Reported measurements

Measurements on LiNbO3 (at 623.4 nm, 5 mol% MgO-doped, congruent melt, Li/Nb = 0.946, along c) yield a refractive index of 2.1938.